| composition | density [g/cm³], experimental |
|---|---|
| TiCl3 (printed as relative density, 298 K) | 2.7 |
| TiFeH1.04 | 5.9 |
| CaSO4(H2O)2 (C2/c, gypsum, specific gravity of mineral) | 2.3 |
| Co2B | 8.1 |
| Pu (Fddd, γ, face-centered orthorhombic, high-temperature phase) | 17 |
| Eu3InP3 (orthorhombic, X-ray density from lattice parameters) | 6 |
| PbO2 (P42/mnm, plattnerite, from X-ray cell) | 9.6 |
| SiO2 (amorphous, film, CVD from SiH4 + O2 at 450 C) | 2.1 |
| Na2B4O7(H2O)10 (borax, natural mineral, given as specific gravity) | 1.7 |
| Li2CdSnSe4 (orthorhombic, calculated from X-ray cell) | 4.5 |
| Sr(NO3)2 (powder, cubic, 293 K) | 3 |
| Sn (specific gravity 60F/60F) | 7.3 |
| FeO (given as specific gravity) | 5.7 |
| SeS (273 K) | 3.1 |
| LiH (298 K) | 0.77 |
| NaBO2(H2O)2 (triclinic) | 1.9 |
| SiC (beta) | 3.2 |
| AlN (P63mc, ceramic, wurtzite, sintered body, apparent density equal to X-ray density within error) | 3.3 |
| CaTiO3 (298 K) | 4 |
| Ca3Al2(OH)12 (cubic hydrogarnet, 298 K) | 2.5 |
| CaB3O4(OH)3(H2O) (P21/c, colemanite, X-ray density, 298 K) | 2.4 |
| MnO2 (298 K) | 5.3 |
| Sr2CdGe2OS6 (tetragonal) | 3.7 |
| Ni(BrO3)2(H2O)6 | 2.6 |
| NaBr (cubic crystals, 298 K) | 3.2 |
| Mg (P63/mmc, hcp, very pure, sublimed, 291 K) | 1.7 |
| PbF2 (α) | 8.4 |
| SiO2 (β-cristobalite) | 2.2 |
| SnSe | 6.2 |
| LuCl3 (C2/m) | 4 |
| AlAsO4 (P3121, trigonal) | 3.4 |
| Cr5Si3 | 5.9 |